Experimental results

According to lab measurements, (Mn0.96Fe0.04)3(Zn0.5Ge0.5)N (antiperovskite, 316 to 386 K) has a linear thermal expansion coefficient of -25 10⁻⁶/K.
According to lab measurements, Zr (commercial purity, typical) has a linear thermal expansion coefficient of 5.22 10⁻⁶/K.
According to lab measurements, PbSe (cubic, temperature range uncertain) has a linear thermal expansion coefficient of 20.6 10⁻⁶/K.
According to lab measurements, Rh (Fm-3m, cubic close packed, 298 to 773 K) has a linear thermal expansion coefficient of 9.48 10⁻⁶/K.
According to lab measurements, Pu (monoclinic, 298 K) has a linear thermal expansion coefficient of 53.8 10⁻⁶/K.
In the laboratory, Y (P63/mmc, hcp, along c) shows a linear thermal expansion coefficient of 19.7 10⁻⁶/K.
In the laboratory, KMg3(Si3Al)O10F2 (fluor-phlogopite, mean above 400 °C, along b) shows a linear thermal expansion coefficient of 4.8 10⁻⁶/K.
According to lab measurements, Ga (A11) has a linear thermal expansion coefficient of 18 10⁻⁶/K.
In the laboratory, SiO2 (amorphous, fused silica, 873 to 1073 K) shows a linear thermal expansion coefficient of 0.59 10⁻⁶/K.
In the laboratory, Ce (700 K) shows a linear thermal expansion coefficient of 7.6 10⁻⁶/K.
In the laboratory, Tm2O3 (Ia-3, C-type rare earth, approximate, common value for several rare-earth oxides, 933 to 1803 K) shows a linear thermal expansion coefficient of 9.4 10⁻⁶/K.
According to lab measurements, ZrO2 (monoclinic, along b, 300 to 1032 K) has a linear thermal expansion coefficient of 1.1 10⁻⁶/K.
In the laboratory, LaCo0.5Fe0.2Ni0.3O3 (oxygen-nonstoichiometric (3-δ), may include chemical expansion, 298 to 1100 K) shows a linear thermal expansion coefficient of 18 10⁻⁶/K.
In the laboratory, Co (273 to 373 K) shows a linear thermal expansion coefficient of 12.4 10⁻⁶/K.
In the laboratory, SiC (293 K) shows a linear thermal expansion coefficient of 2.3 10⁻⁶/K.
In the laboratory, TaC shows a linear thermal expansion coefficient of 5.5 10⁻⁶/K.
In the laboratory, Ba2Bi0.1Sc0.2Co1.7O6 (oxygen content 6-delta) shows a linear thermal expansion coefficient of 17.9 10⁻⁶/K.
In the laboratory, Si (270 to 291 K) shows a linear thermal expansion coefficient of 2.49 10⁻⁶/K.
In the laboratory, GaAs (F-43m, zincblende, 300 K) shows a linear thermal expansion coefficient of 5.39 10⁻⁶/K.
In the laboratory, Sn (slope at 0 C from quadratic length fit, 273 K) shows a linear thermal expansion coefficient of 20.33 10⁻⁶/K.
In the laboratory, CdTe (F-43m, zincblende, 300 K) shows a linear thermal expansion coefficient of 5 10⁻⁶/K.
In the laboratory, MgO (ceramic, 298 to 473 K) shows a linear thermal expansion coefficient of 12.17 10⁻⁶/K.
In the laboratory, As (rhombohedral, along c, 293 K) shows a linear thermal expansion coefficient of 41 10⁻⁶/K.
In the laboratory, ThO2 (2273 to 2573 K) shows a linear thermal expansion coefficient of 13.3 10⁻⁶/K.